compound, source, bulk modulus [GPa]
Na4OI2 (tetragonal), measured, 52
"Pb (isothermal, 298 K)", measured, 43
"PbMoO4 (adiabatic, Hill average from single-crystal elastic constants, 298 K)", measured, 72
Mn, measured, 120
InAs (300 K), measured, 58
"Y3Al5O12 (Ia-3d, ceramic, garnet, Nd-doped laser ceramic)", measured, 178
Pb, measured, 38
"FeAl2O4 (hercinite, adiabatic)", measured, 210